Experimental results

Experiment gives Zr (273.2 K) a resistivity of 39 μΩ cm. Experiments find that Cu0.706Zn0.294 (polycrystal, nominal 70Cu-30Zn brass, taken as weight percent, approximate, 298 K) has a resistivity of 6.2 μΩ cm.